Experimental results

Experiments find that Ni (above Curie temperature, for H) has a diffusion prefactor D0 of 0.00687 cm²/s.